Experimental results

MoS2 (1T, 3d3/2, approximate, for Mo) by measurement -> core-level binding energy 231.1 eV
MoO3 (1s, for O) by measurement -> core-level binding energy 530.6 eV
LiCl (3s1/2, relative to conduction band bottom, for Cl) by measurement -> core-level binding energy 19.5 eV
Sc (2p1/2, for Sc) by measurement -> core-level binding energy 404 eV
Ba0.9Sr0.1MnO3 (powder, 2H hexagonal perovskite, Mn 2p3/2, surface Mn(III) component; minor secondary phases present, for Mn) by measurement -> core-level binding energy 641.4 eV
CdS (film, 4d, for Cd) by measurement -> core-level binding energy 11.7 eV
CsI (3p1/2, for I) by measurement -> core-level binding energy 929.6 eV
GaSe (Se 3d, for Se) by measurement -> core-level binding energy 54 eV
NiO (2p3/2, approximate, referenced to C 1s = 284.6 eV, for Ni) by measurement -> core-level binding energy 854.5 eV
MoO3 (3d5/2, C 1s set at 284.9 eV, for Mo) by measurement -> core-level binding energy 232.4 eV
TiO2 (Ti 2p3/2, C 1s = 284.6 eV, surface oxide on Ti+BN heated at 1000 °C, for Ti) by measurement -> core-level binding energy 458.97 eV
Ta (4d5/2, for Ta) by measurement -> core-level binding energy 226.9 eV
LiCl (2p1/2, for Cl) by measurement -> core-level binding energy 201.2 eV
Ti (2p3/2, for Ti) by measurement -> core-level binding energy 453.6 eV
CrN (Cr 2p3/2, component peak on worn CrMoN film surface, for Cr) by measurement -> core-level binding energy 575.8 eV
TiO2 (1s, referenced to C 1s at 285.0 eV, for O) by measurement -> core-level binding energy 530.8 eV